Laboratory data

Measurements on Fe0.71Ni0.29 (for Ni, 1173 to 1473 K) yield an activation energy of diffusion of 301.4 kJ/mol. By experiment, one obtains for Ag (for Ni, 1022 to 1223 K) an activation energy of diffusion of 229.3 kJ/mol. By experiment, one obtains for Ti (α, for C, 1009 to 1108 K) an activation energy of diffusion of 182.3 kJ/mol. By experiment, one obtains for Co0.15Ni0.85 (intrinsic diffusion in concentration gradient, for Ni, 1263 to 1423 K) an activation energy of diffusion of 232 kJ/mol. Measurements on Ag0.9909Sn0.0091 (polycrystal, for Ag, 973 to 1123 K) yield an activation energy of diffusion of 169.6 kJ/mol. Measurements on Fe0.83Cr0.17 (for Cr, 1073 to 1673 K) yield an activation energy of diffusion of 218.1 kJ/mol. By experiment, one obtains for U (polycrystal, β, for Co, 964 to 1036 K) an activation energy of diffusion of 114.9 kJ/mol. By experiment, one obtains for Fe0.109Co0.891 (for Co, 1333 to 1583 K) an activation energy of diffusion of 234 kJ/mol.